Values from experiment

## MnB
Experimental results
Curie temperature: 562 K

## Mn3In
Experimental results
Curie temperature: 583 K

## Fe0.712Ni0.288
Experimental results
Curie temperature: 373 K

## Ni71.6Al20.8Fe7.6 (Pm-3m, powder, L1_2 (γ'), ball-milled then reordered by annealing)
Experimental results
Curie temperature: 350 K